Laboratory data

| composition | standard entropy [J/(mol K)], experimental |
|---|---|
| Au (Fm-3m, fcc, 298.15 K) | 47.4 |
| KMnO4 | 174.2 |
| V (Im-3m, bcc, 298.15 K) | 28.936 |
| NaAl3Si3O10(OH)2 (paragonite (ordered), 298 K) | 277.1 |
| ZrBr4 (Pa-3, cubic, 298 K) | 224.7 |
| Ag2CO3 (P21, monoclinic, 298 K) | 167.4 |
| Al2SiO5 (Pnnm, andalusite, 298 K) | 99.4 |
| KI (298 K) | 106.4 |
| Hg2F2 (tetragonal, 298 K) | 160.7 |
| In (298 K) | 57.65 |
| Al2SiO5 (andalusite, 298.15 K) | 92.88 |
| CrSi (298 K) | 43.9 |